Experimental results

Experiment gives NH4Cl (solid, 298.15 K) a standard entropy of 94.86 J/(mol K).
Experiments find that CaSiO3 (P1, β, wollastonite-1A, 298.15 K) has a standard entropy of 81.92 J/(mol K).
Experiment gives Sn (I41/amd, white tin, 298.15 K) a standard entropy of 52.3 J/(mol K).
Experiment gives Sn (white, 298 K) a standard entropy of 51.08 J/(mol K).
Experiment gives NaCl (Fm-3m, rock salt (B1), 298 K) a standard entropy of 72.36 J/(mol K).
Experiment gives TiBr3 (298 K) a standard entropy of 176.44 J/(mol K).
Experiment gives CdSeO4 a standard entropy of 164.43 J/(mol K).
Experiment gives PbCl2 (orthorhombic, 298 K) a standard entropy of 136 J/(mol K).
Experiments find that SrI2 (298 K) has a standard entropy of 164 J/(mol K).
Experiment gives CdI2 (hexagonal, 298 K) a standard entropy of 158.3 J/(mol K).
Experiment gives MgMoO4 (298 K) a standard entropy of 118.9 J/(mol K).
Experiments find that S (monoclinic, 298 K) has a standard entropy of 32.57 J/(mol K).
Experiments find that As (298 K) has a standard entropy of 35.1 J/(mol K).
Experiment gives Sn (298.15 K) a standard entropy of 51.1 J/(mol K).
Experiments find that V2O4 (lenoblite, 298 K) has a standard entropy of 102.93 J/(mol K).
Experiments find that UO2Cl2 (298.15 K) has a standard entropy of 150.54 J/(mol K).
Experiments find that PbWO4 (tetragonal, 298 K) has a standard entropy of 167.8 J/(mol K).
Experiments find that Li2B4O7 (tetragonal) has a standard entropy of 158 J/(mol K).
Experiment gives Cu(IO3)2 (298 K) a standard entropy of 218 J/(mol K).
Experiment gives MgSO4 (298 K) a standard entropy of 91.35 J/(mol K).
Experiments find that KBrO3 (298 K) has a standard entropy of 149.1 J/(mol K).
Experiment gives UO2(OH)2 (α, orthorhombic, 298.15 K) a standard entropy of 128.1 J/(mol K).
Experiment gives Cd(OH)2 (precipitate, 298 K) a standard entropy of 96 J/(mol K).
Experiments find that BeI2 (298 K) has a standard entropy of 120 J/(mol K).
Experiment gives TiBr3 (R-3, 298.15 K) a standard entropy of 176.6 J/(mol K).
Experiments find that Cr3C2 (298 K) has a standard entropy of 85.44 J/(mol K).
Experiments find that NH4Cl (solid, 298 K) has a standard entropy of 94.56 J/(mol K).
Experiment gives Tl2Se (298.15 K) a standard entropy of 174.8 J/(mol K).
Experiments find that CuBr2 (298 K) has a standard entropy of 126 J/(mol K).
Experiment gives Cu2S (α, 298 K) a standard entropy of 119 J/(mol K).
Experiment gives Cu3SbSe4 (298 K) a standard entropy of 358 J/(mol K).
Experiment gives NaB3O5 (monoclinic, 298 K) a standard entropy of 116.1 J/(mol K).